{"formula": "Fe (α, paramagnetic-state value, magnetic effect separated, for Fe)", "source": "experimental", "diffusion prefactor D0 [cm²/s]": 2.8}
{"formula": "V (bcc, for H)", "source": "experimental", "diffusion prefactor D0 [cm²/s]": 0.00031}
{"formula": "Si (for Ga)", "source": "experimental", "diffusion prefactor D0 [cm²/s]": 40}
{"formula": "SiO2 (amorphous, first of two listed sets, activation energy 0.8 eV, for Au)", "source": "experimental", "diffusion prefactor D0 [cm²/s]": 8.2e-10}
{"formula": "Cu (for Cu, 773 to 1273 K)", "source": "experimental", "diffusion prefactor D0 [cm²/s]": 0.2}
{"formula": "BeO (ceramic, in vacuum, for Be, 1373 to 2073 K)", "source": "experimental", "diffusion prefactor D0 [cm²/s]": 0.0032}
{"formula": "Au (Fm-3m, fcc, for Au, 1123 to 1323 K)", "source": "experimental", "diffusion prefactor D0 [cm²/s]": 0.11}
{"formula": "Si (intrinsic, via neutral point defects, for P)", "source": "experimental", "diffusion prefactor D0 [cm²/s]": 3.9}
{"formula": "Cu (for Cu, 1163 to 1334 K)", "source": "experimental", "diffusion prefactor D0 [cm²/s]": 0.78}
{"formula": "Zr (polycrystal, β, for Zr, 1173 to 1513 K)", "source": "experimental", "diffusion prefactor D0 [cm²/s]": 4.2e-05}
{"formula": "Ag (dilute impurity diffusion, for Zn)", "source": "experimental", "diffusion prefactor D0 [cm²/s]": 0.54}
{"formula": "Fe0.98Ti0.02 (polycrystal, for Fe, 1273 to 1673 K)", "source": "experimental", "diffusion prefactor D0 [cm²/s]": 0.56}
{"formula": "Si (interstitial solute, for Na)", "source": "experimental", "diffusion prefactor D0 [cm²/s]": 0.0016}
{"formula": "Au (for Sb, 1003 to 1278 K)", "source": "experimental", "diffusion prefactor D0 [cm²/s]": 0.011}
{"formula": "InSb (for Co, 693 to 773 K)", "source": "experimental", "diffusion prefactor D0 [cm²/s]": 2.7e-11}
{"formula": "TlBr (for Tl, 573 to 693 K)", "source": "experimental", "diffusion prefactor D0 [cm²/s]": 1.3}